Values from experiment

MgB4O7(H2O)9 (at 589 nm, hungchaoite, greatest principal value) by measurement -> refractive index 1.49
Zn (at 578 nm) by measurement -> refractive index 1.47
Mg3Ca(CO3)4 (R32, powder, at 589 nm, huntite, approximate, orientation unresolved, grains under 2 um) by measurement -> refractive index 1.615
MgSiO3 (at 589 nm, enstatite, least principal value) by measurement -> refractive index 1.656
SiO2 (amorphous, at 578 nm, fused silica, 299 K) by measurement -> refractive index 1.459
MgF2 (at 2000 nm, tetragonal, in the basal plane) by measurement -> refractive index 1.368
BaAl2Si2O8 (at 589 nm, celsian, natural mineral, 94 mol% celsian, 2.2 wt% Fe2O3, middle principal value) by measurement -> refractive index 1.599
Na3AsO4(H2O)12 (at 589 nm, along c, 298 K) by measurement -> refractive index 1.466
LiNb0.19Ta0.81O3 (at 632.8 nm, in the basal plane, 293 K) by measurement -> refractive index 2.1954
TiO2 (I41/amd, at 600 nm, anatase) by measurement -> refractive index 2.5
NaAlSi3O8 (at 589 nm, biaxial negative form, least principal value) by measurement -> refractive index 1.523
NaMg(SO4)(OH)(H2O)2 (at 589 nm, uklonskovite, least principal value) by measurement -> refractive index 1.476
As2S3 (at 589 nm, greatest principal value) by measurement -> refractive index 3.02
TiO2 (P42/mnm, at 589 nm, rutile, in the basal plane) by measurement -> refractive index 2.61
CaB6O10(H2O)4 (P21/c, at 589 nm, nobleite, middle principal value) by measurement -> refractive index 1.52
MgO (at 4000 nm, Irtran 5, 298 K) by measurement -> refractive index 1.67
LiNbO3 (R3c, at 4000 nm, 0.5 wt% MgO added, along c, 353 K) by measurement -> refractive index 2.0582
Mg0.23Zn0.77O (film, at 576 nm, hexagonal, on quartz substrate) by measurement -> refractive index 1.877
MgAl2O4 (Fd-3m, at 546.1 nm, spinel) by measurement -> refractive index 1.7202
LiF (at the F-centre absorption band maximum) by measurement -> refractive index 1.42
Al2O3 (R-3c, at 6200 nm, corundum, absorbing region, 1773 K) by measurement -> refractive index 1.56
TiO2 (I41/amd, at 589 nm, anatase, along c) by measurement -> refractive index 2.4958
Be3Al2Si6O18 (at 589 nm, beryl, flux-grown synthetic emerald with added iron oxide, in the basal plane) by measurement -> refractive index 1.579
Mn3Al2Si3O12 (at 589 nm, spessartine) by measurement -> refractive index 1.8